Reported measurements

NiP2 (monoclinic) was studied experimentally, and its unit cell equals a = 6.366 Å, b = 5.615 Å, c = 6.071 Å.
As measured, DyAl2 (Fd-3m, polycrystal, MgCu2 type, arc-melted) is found to have a unit cell of a = 7.845 Å.
Pb4Sb4S11 was studied experimentally, and its unit cell equals a = 15.01 Å, b = 15.56 Å, c = 4.03 Å.
Sr2FeReO6 (I4/mmm, double perovskite, tetragonal) was studied experimentally, and its unit cell equals c = 7.893 Å.
W2B5 (P63/mmc, D8h) was studied experimentally, and its unit cell equals a = 2.99 Å, c = 13.9 Å.
As measured, PdIn3 (D8_2) is found to have a unit cell of a = 9.42 Å.
As measured, Ag2MnSnSe4 (orthorhombic) is found to have a unit cell of a = 8.424 Å, b = 7.348 Å, c = 6.986 Å.
As measured, NH4I (rock-salt type (radical centres), phase stable above -18 C) is found to have a unit cell of a = 7.24 Å.
NaBr (Fm-3m, rock salt, 298 K) was studied experimentally, and its unit cell equals a = 5.974 Å.
ZrBeSi (filled NiAs type) was studied experimentally, and its unit cell equals a = 3.71 Å, c = 7.19 Å.
As measured, Ca2ZnSi2O7 (P-421m, hardystonite) is found to have a unit cell of a = 7.829 Å, c = 5.014 Å.
HgNiF3 (perovskite, doubled cubic or pseudocubic cell, 8 ABX3 formulas) was studied experimentally, and its unit cell equals a = 8.15 Å.
Ca5La5(SiO4)6OH (apatite, fired in air, OH content disputed) was studied experimentally, and its unit cell equals a = 9.63 Å, c = 7.12 Å.
Na25BaY2(CO3)11(HCO3)4(SO4)2F2Cl (P63/m, mineevite-(Y)) was studied experimentally, and its unit cell equals a = 8.811 Å, c = 37.03 Å.
Zr0.91Sn0.09TiO4 (ceramic, ordered (low-temperature form), slow cooled, cation-ordered) was studied experimentally, and its unit cell equals a = 4.8 Å, b = 5.4 Å, c = 5.04 Å.
As measured, N2 (P63/mmc, β, 46 K) is found to have a unit cell of a = 4.05 Å.
As measured, Mo2N (face centred cubic) is found to have a unit cell of a = 4.169 Å.
Hg3S2ClI (radtkeite) was studied experimentally, and its unit cell equals a = 16.85 Å, b = 20.27 Å, c = 9.133 Å.
MgCuAl (P63/mmc, C36) was studied experimentally, and its unit cell equals a = 5.102 Å, c = 16.76 Å.
As measured, Na6Al6Si6O24(CaCO3)(H2O)2 (P63, cancrinite) is found to have a unit cell of a = 12.8 Å, c = 5.1 Å.
La2S3 (cubic Ce2S3 type) was studied experimentally, and its unit cell equals a = 8.706 Å.
As measured, Re0.56Nb0.11Zr0.11Hf0.11Ti0.11 (P63/mmc, powder, hcp, 298 K) is found to have a unit cell of a = 5.255 Å, c = 8.593 Å.
ZrO2 (tetragonal) was studied experimentally, and its unit cell equals a = 5.07 Å, c = 5.16 Å.
(PbS)1.14(NbS2)2 (PbS (Q) subcell of misfit layer compound) was studied experimentally, and its unit cell equals a = 5.829 Å, b = 5.775 Å, c = 35.861 Å.